Reported measurements

Experiment gives Mg(NO3)2(H2O)2 a melting point of 129 °C.

Experiment gives Na2B4O7(H2O)10 a melting point of 68.1 °C.

Experiment gives Se (trigonal, approximate) a melting point of 217 °C.

Experiments find that Fe2O3 (α, corundum type) has a melting point of 1565 °C.

Experiments find that KAg4I5 (incongruent) has a melting point of 263 °C.

Experiments find that CaTiO3 (perovskite) has a melting point of 1980 °C.

Experiments find that XeF6 (solid) has a melting point of 46 °C.

Experiments find that B9H15 (normal isomer (n-B9H15)) has a melting point of 2.6 °C.